Experimental results

| compound | Néel temperature [K], measured |
|---|---|
| Nd0.5Sr0.5MnO3 (film, approximate, strained 500 A film on LaAlO3, in 2000 Oe, residual ferromagnetic component) | 170 |